[measured] Eu (for Eu, 4.2 K): hyperfine field = 265 kOe
[measured] Mn4Sn (for Sn, 0 K): hyperfine field = 45 kOe
[measured] Fe3O4 (Fe2+ (II) site, for Fe, 298 K): hyperfine field = 470 kOe
[measured] Fe (Im-3m, bcc α, at 4.2 or 77 K, for Fe): hyperfine field = 341 kOe
[measured] PrBa2(Cu0.97Fe0.03)3O6.1 (powder, Fe on Cu(2) site, quenched from 920 C, same field reported for all oxygen contents, for Fe, 298 K): hyperfine field = 270 kOe
[measured] Y2Fe17 (P63/mmc, Th2Ni17 type, 18h-equivalent site, for Fe, 85 K): hyperfine field = 279 kOe
[measured] Fe3O4 (magnetite, stoichiometric, sextet with 34.4% of area, for Fe, 298 K): hyperfine field = 491 kOe
[measured] Pr2Fe17 (18f6 site, for Fe, 85 K): hyperfine field = 264 kOe
[measured] FeOOH (β, extrapolated to 0 K; non-stoichiometric, contains halide and water, for Fe, 0 K): hyperfine field = 475 kOe
[measured] GdN (for Gd, 2.2 K): hyperfine field = 370 kOe
[measured] Fe2O3 (maghemite, for Fe, 298 K): hyperfine field = 506 kOe
[measured] Fe2.82O4 (spinel, tetrahedral A-site Fe3+, for Fe, 298 K): hyperfine field = 499 kOe
[measured] Ca0.3Y2.7Sn0.3Fe4.7O12 (garnet, octahedral a site, for Sn, 295 K): hyperfine field = 152 kOe
[measured] ErMn2 (P63/mmc, C14, for Mn, 1.4 K): hyperfine field = 19 kOe
[measured] Y3Fe5O12 (tetrahedral Fe3+, for Fe, 78 K): hyperfine field = 460 kOe
[measured] Fe0.96Ni0.04 (at 61Ni, for Ni, 4.2 K): hyperfine field = 235 kOe
[measured] Cr0.2Co0.3Zn0.5Fe2O4 (Fd-3m, spinel, octahedral B site, for Fe, 298 K): hyperfine field = 417 kOe
[measured] Th2Fe17N2.6 (weighted average over sites, for Fe, 85 K): hyperfine field = 337 kOe
[measured] FeI2 (for Fe, 4.2 K): hyperfine field = 74 kOe
[measured] Fe4N (corner Fe site, for Fe): hyperfine field = 345 kOe
[measured] CoFe2Se4 (lower-field site of two Fe sites, magnetically ordered, for Fe): hyperfine field = 75 kOe
[measured] Co (Fm-3m, fcc, dilute Ni solute in Co host, for Ni, 0 K): hyperfine field = 189 kOe
[measured] EuSi2 (for Eu, 4.2 K): hyperfine field = 320 kOe
[measured] Fe0.187Co0.813Cl2(H2O)2 (component II, 50% intensity, field 77 deg from b axis, for Fe, 4.2 K): hyperfine field = 255 kOe